[lab-measured] InSb (acceptor, for Co): defect level above the valence band = 0.008 eV
[lab-measured] GaN (deep acceptor, approximate value, for Cd): defect level above the valence band = 0.5 eV
[lab-measured] GaN (acceptor, for Hg): defect level above the valence band = 0.41 eV
[lab-measured] InP (donor, substitutional, for V, 4 K): defect level above the valence band = 0.21 eV
[lab-measured] Ga0.47In0.53As (acceptor, for Mn): defect level above the valence band = 0.052 eV
[lab-measured] InP (approximate, Fe3+/Fe2+ transition, 5E ground state of Fe2+, optical threshold, for Fe): defect level above the valence band = 0.75 eV
[lab-measured] Si (electron-irradiated p-type, optical threshold, for interstitial-boron complex, 21 K): defect level above the valence band = 0.45 eV